Some typical values of the band gap are 6.0 eV for Y₃Sc₂Al₃O₁₂, 0 eV for Y₅Si₃, 6.5 eV for Y₃Al₅O₁₂, 0 eV for Y₂C, 0 eV for Rh₃Y and 0 eV for LaY.